[experimental] SiO2 (alpha quartz): elastic constant C33 = 107.2 GPa
[experimental] CaCO3 (R-3c, calcite, 298 K): elastic constant C33 = 83.1 GPa
[experimental] Ba3B6O12 (β, 298 K): elastic constant C33 = 53.3 GPa
[experimental] CdS (hexagonal, constant electric field): elastic constant C33 = 93.6 GPa
[experimental] Hg (rhombohedral, 83 K): elastic constant C33 = 50.5 GPa
[experimental] TeO2 (paratellurite, constant electric field): elastic constant C33 = 106 GPa
[experimental] Al2O3: elastic constant C33 = 498 GPa
[experimental] Na3KAl4Si4O16 (nepheline, 298 K): elastic constant C33 = 125 GPa
[experimental] MgSiO3 (enstatite (orthorhombic pyroxene), 298 K): elastic constant C33 = 213.6 GPa
[experimental] Nd (P63/mmc, α-La type (dhcp)): elastic constant C33 = 60.9 GPa
[experimental] RbH2AsO4: elastic constant C33 = 39.2 GPa
[experimental] Li2B4O7 (tetragonal (4mm)): elastic constant C33 = 56.8 GPa
[experimental] CaMgSi2O6 (diopside, 298 K): elastic constant C33 = 238 GPa
[experimental] Mg1.854Fe0.144SiO4 (olivine): elastic constant C33 = 235.1 GPa
[experimental] AlPO4 (berlinite, constant electric field, 298 K): elastic constant C33 = 85.8 GPa
[experimental] LiTaO3 (trigonal, 298 K): elastic constant C33 = 275 GPa